## GaP (F-43m, zincblende, shallow acceptor, P site, for C)
Experimental results
defect level above the valence band: 0.0543 eV

## GaAs (acceptor associated with As vacancy, for As vacancy)
Experimental results
defect level above the valence band: 0.12 eV

## GaP (donor level, counted from valence band top, for S, 4.2 K)
Experimental results
defect level above the valence band: 2.2437 eV

## SiC (R3m, 15R, acceptor, shallow boron level, for B)
Experimental results
defect level above the valence band: 0.39 eV